Q: What unit cell has been measured for Co6Al11Si6 (τ5)?
A: a = 8.084 Å, b = 14.544 Å, c = 21.354 Å.

Q: What unit cell has been measured for Ca4Nd6(SiO4)6(OH)2 (apatite, fired in air, OH content disputed)?
A: a = 9.52 Å, c = 7 Å.

Task: give the experimental result for UGeTe (tetragonal).
Answer: unit cell a = 4.106 Å

Q: What unit cell has been measured for VSi2 (P6222, C40)?
A: a = 4.58 Å, c = 6.37 Å.

Q: What unit cell has been measured for Pr (Im-3m, β, bcc)?
A: a = 4.13 Å.

Q: What unit cell has been measured for K2Pt(OH)6 (S1_2)?
A: a = 6.41 Å, c = 12.85 Å.

Q: What unit cell has been measured for Ce3InN (cubic)?
A: a = 5.047 Å.

Q: What unit cell has been measured for Fe65Al35 (Pm-3m, B2, 300 K)?
A: a = 2.894 Å.

Task: give the experimental result for Ca4La6(SiO4)6(OH)2 (apatite, fired in N2+H2O+H2, OH content disputed).
Answer: unit cell a = 9.63 Å, c = 7.124 Å

Task: give the experimental result for GdNi0.28Ga1.72 (P63/mmc, CaIn2 type).
Answer: unit cell a = 4.357 Å, c = 7.43 Å

Q: What unit cell has been measured for HoAlO3 (orthorhombic, Pbnm setting)?
A: a = 5.18 Å, b = 5.322 Å, c = 7.374 Å.

Task: give the experimental result for SrTaO2N (I4/mcm, tetragonal perovskite).
Answer: unit cell a = 5.702 Å, c = 8.054 Å

Q: What unit cell has been measured for FeWO4 (ferberite (wolframite type))?
A: a = 4.732 Å, b = 5.708 Å, c = 4.965 Å.

Q: What unit cell has been measured for Gd(OH)3 (P63/m, hexagonal)?
A: a = 6.329 Å, c = 3.631 Å.

Q: What unit cell has been measured for Na0.32ZrS2 (powder)?
A: a = 3.64 Å, c = 39.84 Å.

Task: give the experimental result for Zr0.8448Y0.3104O2.1552 (cubic, 15.52 mol% Y2O3).
Answer: unit cell a = 5.153 Å

Task: give the experimental result for AgMo6Te6 (monoclinic).
Answer: unit cell a = 17.45 Å, b = 4.585 Å, c = 9.129 Å

Task: give the experimental result for MnP (MnP type, Pbnm setting).
Answer: unit cell a = 5.905 Å, b = 5.249 Å, c = 3.161 Å

Q: What unit cell has been measured for CuAl4(AsO4)2(OH)8(H2O)4 (ceruleite, triclinic)?
A: c = 7.44 Å.

Task: give the experimental result for LiAlO2 (γ, tetragonal).
Answer: unit cell a = 5.181 Å, c = 6.309 Å

Task: give the experimental result for V2GeC (P63/mmc, H-phase).
Answer: unit cell a = 3 Å, c = 12.25 Å

Task: give the experimental result for KAl3(SO4)2(OH)6 (alunite).
Answer: unit cell a = 6.981 Å, c = 17.331 Å

Q: What unit cell has been measured for CaAl2Si2O8 (high-temperature anorthite, 298 K)?
A: a = 8.183 Å, b = 12.873 Å, c = 14.173 Å.

Q: What unit cell has been measured for PdH0.61 (β, 293 K)?
A: a = 4.018 Å.

Q: What unit cell has been measured for Dy2Ni2Ga (Mo2NiB2 type)?
A: a = 5.336 Å, b = 8.272 Å, c = 4.167 Å.

Task: give the experimental result for MoC0.5 (β, hexagonal).
Answer: unit cell a = 3.007 Å, c = 4.729 Å

Q: What unit cell has been measured for Mg1.8Fe0.4V0.8O4 (Fd-3m, spinel, quenched from 850 C)?
A: a = 8.391 Å.

Task: give the experimental result for Ba8Fe10Ti8O39 (pseudotrigonal cell).
Answer: unit cell a = 9.977 Å, c = 61.41 Å

Task: give the experimental result for (NH4)2CdFe(NO2)6 (J2_1 or related structure).
Answer: unit cell a = 10.28 Å

Task: give the experimental result for Ag5Cu3S4 (mckinstryite, mineral Ag(5-x)Cu(3+x)S4, x about 0-0.28).
Answer: unit cell a = 14.043 Å, b = 7.803 Å, c = 15.677 Å

Q: What unit cell has been measured for ThPd (FeB type)?
A: a = 7.249 Å, b = 4.571 Å, c = 5.856 Å.

Task: give the experimental result for Sn (I41/amd, β (white tin, tetragonal), 298 K).
Answer: unit cell a = 5.832 Å, c = 3.181 Å